According to lab measurements, KCl (at 435.8 nm) has a refractive index of 1.5043.
According to lab measurements, Ge40S60 (amorphous) has a refractive index of 2.3.
According to lab measurements, MgFe(SO4)2(OH)(H2O)7 (at 589 nm, botryogen, middle principal value) has a refractive index of 1.53.
According to lab measurements, Al2O3 (at 66138 nm, sapphire, in the basal plane) has a refractive index of 3.1696.
According to lab measurements, PbTe has a refractive index of 5.64.
In the laboratory, ZnSe (at 2000 nm, vacuum deposited) shows a refractive index of 2.45.
According to lab measurements, BaMnF4 (middle principal value) has a refractive index of 1.502.
According to lab measurements, InP (F-43m, zincblende, at photon energy near the band gap, 300 K) has a refractive index of 3.45.